Laboratory data

| formula | diffusion prefactor D0 [cm²/s], measured |
|---|---|
| GaAs (intrinsic diffusivity, for S) | 0.019 |
| W (for Re, 2373 to 2673 K) | 20 |
| NaCl (for Br, 770 to 920 K) | 20 |
| Cu0.798Sn0.202 (polycrystal, for Sn, 897 to 1003 K) | 0.035 |
| KCl (pure, self-diffusion, for Cl) | 200 |
| Co0.89Ni0.11 (polycrystal, paramagnetic region, for Ni, 1417 to 1570 K) | 0.17 |
| Si (interstitial diffusion, for Li, 298 to 1623 K) | 0.0025 |
| SiC (for Al) | 0.2 |
| Mg2SiO4 (for O, 1523 to 1723 K) | 6.86e-06 |
| Cu (Fm-3m, fcc, for Cu) | 0.2 |
| Ge (for Ag) | 0.044 |
| Y2O3 (ceramic, in vacuum, for Y, 1673 to 2073 K) | 0.00024 |
| Fe (austenite (γ, fcc), for N) | 0.91 |
| CsI (for Tl, 713 to 843 K) | 27 |
| Mg (P63/mmc, hcp (A3), for Mg, along c, 775 to 906 K) | 1.8 |
| Ni (chemical diffusion, for H, 297 to 1393 K) | 0.0064 |